Reported measurements

[measured] As (arsenolamprite (orthorhombic, black phosphorus type)): unit cell = a = 3.63 Å, b = 4.45 Å, c = 10.96 Å
[measured] Ag2SiS3 (monoclinic): unit cell = a = 6.67 Å, b = 6.66 Å, c = 13.17 Å
[measured] OsF6 (cubic): unit cell = a = 6.25 Å
[measured] Mg2Al4Si5O18 (low cordierite, hydrous, about 0.56 H2O and minor alkalis in channels): unit cell = a = 17.08 Å, b = 9.73 Å, c = 9.36 Å
[measured] K6Fe4Se8 (orthorhombic): unit cell = a = 16.33 Å, b = 8.21 Å, c = 15.93 Å
[measured] ZrI3: unit cell = a = 12.59 Å, b = 6.68 Å, c = 7.29 Å
[measured] NaAlSi3O8 (high albite, triclinic, C-1 setting): unit cell = a = 8.16 Å, b = 12.88 Å, c = 7.11 Å
[measured] Ti0.957W0.043 (α″ martensite (orthorhombic), metastable, quenched): unit cell = a = 2.99 Å, b = 4.96 Å, c = 4.66 Å
[measured] Ca2MgNi9 (R-3m, PuNi3 type): unit cell = a = 4.95 Å, c = 23.91 Å
[measured] Ca4Mg(HAsO4)2(AsO4)2(H2O)11 (picropharmacolite): unit cell = a = 13.55 Å, b = 13.5 Å, c = 6.71 Å
[measured] Ti3Cu2AlN0.8 (η-type cubic): unit cell = a = 11.34 Å
[measured] SiS2 (C42 type): unit cell = a = 9.54 Å, b = 5.56 Å, c = 5.55 Å
[measured] Be17Ru3 (1/1 approximant, Tsai-type): unit cell = a = 11.34 Å
[measured] ThS2 (C23): unit cell = a = 7.25 Å, b = 8.6 Å, c = 4.26 Å
[measured] CsZnTmSe3 (orthorhombic, 153 K): unit cell = a = 4.1 Å, b = 15.82 Å, c = 10.82 Å
[measured] Pr0.75Na0.25Mn0.9Fe0.1O3 (powder, orthorhombic perovskite, 298 K): unit cell = a = 5.47 Å, b = 5.44 Å, c = 7.69 Å
[measured] YBa2Cu3O7 (film, top layer, PLD on SrTiO3 at 751 C, cation disorder): unit cell = c = 11.68 Å
[measured] Mn (γ (face-centred tetragonal), electrolytic, face-centred cell): unit cell = a = 3.77 Å, c = 3.53 Å
[measured] Fe2(SO4)3(H2O)10 (quenstedtite): unit cell = a = 6.15 Å, b = 23.77 Å, c = 6.56 Å
[measured] Ti2.5Sb (P42/mmc, Ti2Bi type): unit cell = a = 4.01 Å, c = 14.53 Å
[measured] U (β): unit cell = a = 10.76 Å, c = 5.66 Å
[measured] CeCr2B6 (alternative axis setting, 298 K): unit cell = a = 3.1 Å, b = 6.56 Å, c = 8.34 Å
[measured] AgBiS2 (high schapbachite, cubic high-temperature form): unit cell = a = 5.64 Å
[measured] GdMg3 (Fm-3m, BiF3 type): unit cell = a = 7.31 Å
[measured] CuDy3SiSe7 (hexagonal): unit cell = c = 6.02 Å
[measured] Ca5(SiO4)2(SO4) (orthorhombic, axis setting with a = 1018 pm): unit cell = a = 10.18 Å
[measured] Ca5(SiO4)2SO4 (silicocarnotite type): unit cell = a = 10.18 Å, b = 15.4 Å, c = 6.85 Å
[measured] BaTi0.98Ce0.02O3 (Pm-3m, ceramic, cubic perovskite): unit cell = a = 4.01 Å
[measured] Ag2Ga2SiSe6 (α, tetragonal): unit cell = a = 5.9 Å, c = 10.41 Å
[measured] MnCo2O4 (Fd-3m, spinel): unit cell = a = 8.27 Å
[measured] Al5Pd (decagonal quasicrystal, rounded period along tenfold axis, along c): unit cell = c = 16 Å
[measured] SrZrO3 (perovskite): unit cell = a = 4.1 Å